composition	heat capacity (measured) [J/(mol K)]
NaUO3 (298.15 K)	108.87